Measured properties

formula, source, optical gap [eV]
"B2O3 (amorphous, UV absorption edge)", experimental, 7.2
"ZnO (film, 1.1e+21 carriers per cm³, onset of eps2, n-type, Ga-doped, 1 at.% Ga in sputtering target, spectroscopic ellipsometry, 298 K)", experimental, 3.53